Experimental results

formula & method & Néel temperature [K] \\
\hline
Ho2NiB10 (Pbam, metamagnetic) & experiment & 11 \\
EuSe (ferromagnetic below 2.8 K) & experiment & 4.6 \\
La0.38Eu0.29Ca0.33MnO3 (perovskite) & experiment & 48 \\
NiO & experiment & 533 \\
Cr3Se4 (C2/m, monoclinic) & experiment & 82 \\
GdFeO3 & experiment & 661 \\
Ho0.95Y0.05Rh2Si2 (upper transition TN1, c-axis moment component) & experiment & 28.6 \\
MnCO3 & experiment & 32.55 \\